- RbSn2F5 (for Sn, 80 K): quadrupole splitting (measured) 2 mm/s
- SnSe (for Sn, 295 K): quadrupole splitting (measured) 0.74 mm/s
- Cu0.91Fe0.09O (powder, monoclinic, doublet D2, Fe3+ site, crystallites about 37-40 nm, for Fe, 298 K): quadrupole splitting (measured) 0.49 mm/s
- Ca2Mg4.7Fe0.3Si8O22(OH)2 (amphibole, octahedral Fe2+, area fraction 0.10, for Fe, 77 K): quadrupole splitting (measured) 1.9 mm/s
- Al64Cu23Fe13 (polycrystal, icosahedral quasicrystal, mean of distribution; annealed at 700 C, for Fe, 298 K): quadrupole splitting (measured) 0.39 mm/s
- Cs3FeCl5 (for Fe, 300 K): quadrupole splitting (measured) 0.51 mm/s
- K3RuCl6 (half e2qQ of the excited state, for Ru, 4.2 K): quadrupole splitting (measured) 0.41 mm/s
- CaSnSiO5 (malayite, for Sn, 298 K): quadrupole splitting (measured) 1.3 mm/s
- ZrTe3O8 (for Te, 80 K): quadrupole splitting (measured) 7.1 mm/s
- Mg0.9Fe0.1Al3BSiO9 (grandidierite, fivefold Fe2+, for Fe, 298 K): quadrupole splitting (measured) 1.7 mm/s
- Fe9O3(Si6O17)(OH)5 (P21/c, deerite, Fe2+, outer doublet; natural sample, minor Mg, Al, for Fe, 375 K): quadrupole splitting (measured) 2.7 mm/s
- Fe2O3 (powder, α, magnetically split sextet, for Fe, 298 K): quadrupole splitting (measured) 0.21 mm/s
- Ca0.5La0.5FeO2.701 (powder, perovskite, tetrahedral Fe3+, S=5/2, 43.9 T component, negative sign, for Fe): quadrupole splitting (measured) 0.68 mm/s
- Gd2Fe14B (4c site, for Fe, 298 K): quadrupole splitting (measured) 0.29 mm/s
- Fe2Si2O6 (Pbca, orthoferrosilite, M1 site, approximate, for Fe, 298 K): quadrupole splitting (measured) 2.5 mm/s
- TeVO4 (alpha, for Te, 80 K): quadrupole splitting (measured) 6 mm/s